Reported measurements

| compound | heat capacity [J/(mol K)], lab-measured |
|---|---|
| Pb (mean value, about room temperature to 100 C) | 26.9 |